{"formula": "LaOCl (tetragonal, 298 K)", "source": "experimental", "formation enthalpy [kJ/mol]": -1020}
{"formula": "CrI3 (P3121, 298.15 K)", "source": "experimental", "formation enthalpy [kJ/mol]": -205}
{"formula": "HgBr2 (298 K)", "source": "experimental", "formation enthalpy [kJ/mol]": -169}
{"formula": "TiBr4 (298.15 K)", "source": "experimental", "formation enthalpy [kJ/mol]": -618}
{"formula": "NaOH", "source": "experimental", "formation enthalpy [kJ/mol]": -432}
{"formula": "C (Fd-3m, diamond, 298 K)", "source": "experimental", "formation enthalpy [kJ/mol]": 2}
{"formula": "N2H6Cl2 (cubic, 298 K)", "source": "experimental", "formation enthalpy [kJ/mol]": -364}
{"formula": "EuF3 (298 K)", "source": "experimental", "formation enthalpy [kJ/mol]": -1640}